Values from experiment

InP (F-43m) | measured | bulk modulus 72.5 GPa
MgO (Fm-3m, periclase, isothermal, 300 K) | measured | bulk modulus 162 GPa
Sr | measured | bulk modulus 11.61 GPa
BeO | measured | bulk modulus 219.8 GPa
NaMgF3 (perovskite (orthorhombic), adiabatic, 298 K) | measured | bulk modulus 75.7 GPa
Ti | measured | bulk modulus 110 GPa
LaPO4 (P21/c, monazite) | measured | bulk modulus 99 GPa
Mg2SiO4 | measured | bulk modulus 127 GPa
Ba (Im-3m, bcc, annealed, 298 K) | measured | bulk modulus 10.3 GPa
GaAs (293 K) | measured | bulk modulus 75.3 GPa
Ru (close-packed hexagonal) | measured | bulk modulus 320.8 GPa
NaBr (from single-crystal elastic constants, 240 K) | measured | bulk modulus 20.5 GPa
Al4.54Si1.46O9.73 (Pbam, ceramic, mullite, 1.6% porosity) | measured | bulk modulus 169.5 GPa
Nb (isothermal, 298 K) | measured | bulk modulus 170.2 GPa
CaMg(CO3)2 (dolomite, adiabatic, 298 K) | measured | bulk modulus 94.9 GPa
CsI (powder, isothermal) | measured | bulk modulus 13.5 GPa
SiO2 (stishovite, adiabatic, Voigt-Reuss-Hill average, 298 K) | measured | bulk modulus 316 GPa
P (black, isothermal, 298 K) | measured | bulk modulus 30.4 GPa
KCl (isothermal, 500 K) | measured | bulk modulus 14.7 GPa
NH4ClO4 (solid, isothermal, FC-75 or NaCl medium, 298 K) | measured | bulk modulus 12.7 GPa
Mg(OH)2 (brucite) | measured | bulk modulus 39.6 GPa
Rb3C60 | measured | bulk modulus 18.3 GPa
NaCl (cubic, from single-crystal elastic constants, 293 K) | measured | bulk modulus 24.6 GPa
Al2O3 (R-3c, corundum, isothermal, ruby, pressure derivative assumed 4) | measured | bulk modulus 257 GPa